Reported measurements

By experiment, one obtains for GaN (P63mc, wurtzite, E1, 298 K) a zone-centre TO phonon of 561 cm⁻¹.
Measurements on ZnS (P63mc, wurtzite, E1) yield a zone-centre TO phonon of 273 cm⁻¹.